Reported measurements

Task: give the experimental result for GaAs (undoped, semi-insulating, low boron (1e16 cm-3), vertical gradient freeze).
Answer: electron mobility 6500 cm²/(V s)